[measured] MnRhSb (for Sb, 77 K): hyperfine field = 116 kOe
[measured] LuFeO3 (distorted perovskite, extrapolated to 0 K, for Fe, 0 K): hyperfine field = 545.5 kOe